## CuAlSe2 (298 K)
Measured results
band gap: 2.7 eV

## Ga0.508In0.492P (film, direct, spontaneously ordered (along [111]), PL peak energy, photoluminescence peak, 298 K)
Measured results
band gap: 1.8 eV

## CdSiP2 (I-42d, chalcopyrite, pseudodirect, thermoabsorption, 90 K)
Measured results
band gap: 2.1 eV

## C (Fd-3m, diamond, types I and IIa)
Measured results
band gap: 5.5 eV